- GaSe (endothermic peak, onset 874 C): melting point (measured) 936 °C
- Tl1.9Ba2CuO6 (orthorhombic Tl-2201, incongruent, in flowing oxygen): melting point (measured) 930 °C
- TaN (hcp): melting point (measured) 3100 °C
- Y2O3: melting point (measured) 2400 °C
- Si (approximate): melting point (measured) 1420 °C
- KAlSiO4: melting point (measured) 1750 °C
- CoCl2 (in HCl gas stream): melting point (measured) 724 °C
- CdI2: melting point (measured) 380 °C
- K2O: melting point (measured) 740 °C
- TiBr4 (β, cubic): melting point (measured) 38 °C
- Sr4.4K1.1Li0.5Nb10O30 (approximate): melting point (measured) 1430 °C
- ZrO2: melting point (measured) 2720 °C